Laboratory data

- SiC (for B, 2123 to 2523 K): diffusion prefactor D0 (measured) 16 cm²/s
- Co0.49Ni0.51 (polycrystal, paramagnetic region, for Co, 1173 to 1463 K): diffusion prefactor D0 (measured) 0.12 cm²/s
- Si (intrinsic, for Tl): diffusion prefactor D0 (measured) 16.5 cm²/s
- Si (intrinsic diffusion, for B): diffusion prefactor D0 (measured) 0.76 cm²/s
- Ge (for Te, 1043 to 1173 K): diffusion prefactor D0 (measured) 2 cm²/s
- Ni (Fm-3m, fcc, slightly curved Arrhenius plot, for Ni): diffusion prefactor D0 (measured) 1.9 cm²/s
- AgI (β, for Ag, 293 to 418 K): diffusion prefactor D0 (measured) 0.32 cm²/s
- Al2O3 (R-3c, α (sapphire), Mg-doped, for O, 1473 to 1773 K): diffusion prefactor D0 (measured) 11300 cm²/s
- MgAl2O4 (for O, 1705 to 2013 K): diffusion prefactor D0 (measured) 0.89 cm²/s
- Fe (α, for Au, 1055 to 1174 K): diffusion prefactor D0 (measured) 31 cm²/s
- HgTe (for Zn, 523 to 623 K): diffusion prefactor D0 (measured) 5e-08 cm²/s
- Ni0.747Al0.253 (Pm-3m, L1_2 (Cu3Au type), for Ni, 1193 to 1553 K): diffusion prefactor D0 (measured) 1 cm²/s
- CdSe (minimum Cd pressure, for Se): diffusion prefactor D0 (measured) 0.0026 cm²/s
- Ta (for O, 312 to 425 K): diffusion prefactor D0 (measured) 0.0044 cm²/s
- LiTaO3 (Y-cut, vapor source, for Zn, in the basal plane): diffusion prefactor D0 (measured) 5.29e-05 cm²/s
- Fe (Im-3m, α, bcc, ferromagnetic range, for Cr): diffusion prefactor D0 (measured) 0.44 cm²/s
- Si (diffusion in hydrogen, only two temperatures, for Tl, 1393 to 1663 K): diffusion prefactor D0 (measured) 1.37 cm²/s
- Ti (polycrystal, beta, high-energy term of two-exponential fit, for Mo, 1173 to 1873 K): diffusion prefactor D0 (measured) 20 cm²/s
- PbSe (for Pb, 673 to 1073 K): diffusion prefactor D0 (measured) 4.98e-06 cm²/s
- Fe (α, with ferromagnetic Q(1+0.156s^2), for Fe, 766 to 1148 K): diffusion prefactor D0 (measured) 2.8 cm²/s
- Tl (hcp, for Au, along c, 363 to 493 K): diffusion prefactor D0 (measured) 2e-05 cm²/s
- Cu (for H, 470 to 1200 K): diffusion prefactor D0 (measured) 0.0066 cm²/s
- Ge (Fd-3m, diamond, for Ge): diffusion prefactor D0 (measured) 7.8 cm²/s
- Fe (α, for Fe, 1063 to 1173 K): diffusion prefactor D0 (measured) 1.9 cm²/s
- W0.61Mo0.39 (for W, 2373 to 2873 K): diffusion prefactor D0 (measured) 26 cm²/s
- ZnO (ceramic, sintered pellets, in air, for Zn, 1223 to 1653 K): diffusion prefactor D0 (measured) 1.3 cm²/s
- Cu0.69Be0.31 (β, partial diffusion coefficient, composition approximate, for Be, 923 to 1113 K): diffusion prefactor D0 (measured) 0.035 cm²/s
- Fe0.742Mn0.258 (for Fe, 1263 to 1513 K): diffusion prefactor D0 (measured) 0.85 cm²/s
- Ni (for H, 623 to 923 K): diffusion prefactor D0 (measured) 0.0067 cm²/s
- C (for Th, along c, 2073 to 2473 K): diffusion prefactor D0 (measured) 2.48 cm²/s
- Pd0.75Cu0.25 (for T): diffusion prefactor D0 (measured) 0.003 cm²/s
- Fe0.8V0.2 (α, chemical interdiffusion, for V, 1223 to 1523 K): diffusion prefactor D0 (measured) 0.71 cm²/s